## Cr2Te3
Measured results
density: 7 g/cm³

## Yb(NO3)3(H2O)5
Measured results
density: 2.68 g/cm³